| Material | $E_g$ (eV) |
|---|---|
| diindium trisulfide (In₂S₃) | 2.0 |
| In₂Se₃ (R3m) | 1.35 |